composition & method & density [g/cm³] \\
\hline
MgHPO4(H2O)7 (monoclinic, 288 K) & experiment & 1.729 \\
KH2PO4 (I-42d, tetragonal) & experiment & 2.339 \\
GaAs (zinc blende) & experiment & 5.24 \\
BiI3 (293 K) & experiment & 5.7 \\